Laboratory data

In the laboratory, Cu2Se (Fm-3m, α) shows a Debye temperature of 235 K. According to lab measurements, Be (P63/mmc, hcp, from specific heat between θ/2 and θ, calorimetric) has a Debye temperature of 920 K.